BaTiO3 (at 1064.2 nm, tetragonal, melt-grown, along c, 298 K) | lab-measured | refractive index 2.3
In0.53Ga0.47As (at 1550 nm) | lab-measured | refractive index 3.6
Ce2(SO4)3(H2O)9 (P63/m, at 589.3 nm, in the basal plane) | lab-measured | refractive index 1.6
MgTh(NO3)6(H2O)8 (at 589 nm, least principal value) | lab-measured | refractive index 1.5
LiNbO3 (at 600 nm, grown from stoichiometric melt, Li/Nb about 1.0, in the basal plane, 293 K) | lab-measured | refractive index 2.3
TiO2 (P42/mnm, at 780 nm, rutile, in the basal plane) | lab-measured | refractive index 2.5
LiNbO3 (at 3.189e+06 nm, microwave, at 94 GHz, in the basal plane) | lab-measured | refractive index 6.7
NH4H2PO4 (at 589 nm, tetragonal, along c) | lab-measured | refractive index 1.5
LiTaO3 (R3c, at 1600 nm, along c, 298 K) | lab-measured | refractive index 2.1
GaAs (F-43m, at 900 nm, zincblende) | lab-measured | refractive index 3.6
Al2O3 (film, at 400 nm, 158.6 nm film, homogeneous-film Sellmeier dispersion fit) | lab-measured | refractive index 1.7
(NH4)2Ni(SO4)2(H2O)6 (P21/c, at 589 nm, monoclinic, H4_4, least principal value) | lab-measured | refractive index 1.5